Reported measurements

Measurements on CaV6O16(H2O)9 (hewettite) yield a density of 2.6 g/cm³.